By experiment, one obtains for P4O6 a density of 2.1 g/cm³.
By experiment, one obtains for GdB4 (tetragonal) a density of 6.5 g/cm³.
By experiment, one obtains for Al2O3 (R-3c, corundum, specific gravity, natural mineral) a density of 4 g/cm³.
By experiment, one obtains for Au a density of 19 g/cm³.
Measurements on CeO2 (theoretical density) yield a density of 7.1 g/cm³.
Measurements on NiB (orthorhombic, theoretical density from lattice) yield a density of 7.2 g/cm³.
Measurements on Na2HAsO4(H2O)7 (P21/c) yield a density of 1.9 g/cm³.
Measurements on ZnO (zincite, 293 K) yield a density of 5.7 g/cm³.
Measurements on Cu2ZnSiSe4 (orthorhombic) yield a density of 5.2 g/cm³.
By experiment, one obtains for ZnGa2Te4 (structure assignment uncertain) a density of 5.7 g/cm³.
By experiment, one obtains for CaMn2O4 (marokite, calculated from X-ray cell) a density of 4.6 g/cm³.
By experiment, one obtains for CeCl3(H2O)7 a density of 2.2 g/cm³.
Measurements on MnI2 yield a density of 5 g/cm³.
By experiment, one obtains for Y4Si3O12 a density of 4.4 g/cm³.
Measurements on NaMg2CrSi3O10 (krinovite, calculated from X-ray cell) yield a density of 3.4 g/cm³.
By experiment, one obtains for Mg (P63/mmc, hcp, 673 K) a density of 1.7 g/cm³.
Measurements on Be(OH)2 yield a density of 1.9 g/cm³.
By experiment, one obtains for KHSO4 (mercallite) a density of 2.3 g/cm³.
By experiment, one obtains for MgC2 a density of 2.1 g/cm³.
By experiment, one obtains for PtP2 (298 K) a density of 9 g/cm³.
Measurements on Na4Ca4Si6O18 (combeite, measured specific gravity) yield a density of 2.8 g/cm³.
By experiment, one obtains for Hg3O2SO4 (trigonal, calculated from X-ray cell) a density of 8.4 g/cm³.
Measurements on Y2O3 (cubic, theoretical full density) yield a density of 5 g/cm³.
By experiment, one obtains for Al2O3 (ruby, doped with 1 at% Cr) a density of 4 g/cm³.